Laboratory data

Task: give the experimental result for Ba0.7Sr0.3TiO3 (film, tetragonal paraelectric, effective value, epitaxial film clamped on (100) MgO, above 80 C, along c).
Answer: linear thermal expansion coefficient 11.3 10⁻⁶/K